Measured properties

Experiment gives C (Fd-3m, diamond, indirect, 0 K) a band gap of 5.48 eV.